Values from experiment

## Al3Ti (I4/mmm, polycrystal, tI8, average of single-crystal constants)
Lab-measured results
bulk modulus: 106 GPa

## Be (P63/mmc, hcp, self-consistent average of single-crystal elastic constants, 298 K)
Lab-measured results
bulk modulus: 114 GPa

## V2O3 (R-3c, α-Al2O3 type (trigonal), adiabatic, Hill average, 298 K)
Lab-measured results
bulk modulus: 170 GPa

## C60 (polycrystal, rhombohedral two-dimensional polymer, textured anisotropic sample, random direction)
Lab-measured results
bulk modulus: 45 GPa

## RbCl (polycrystal, cubic, polycrystal average from single-crystal data, 293 K)
Lab-measured results
bulk modulus: 16 GPa

## CsBr (adiabatic)
Lab-measured results
bulk modulus: 16 GPa

## SiO2 (P42/mnm, stishovite, isothermal, fitted K' = 1.7)
Lab-measured results
bulk modulus: 313 GPa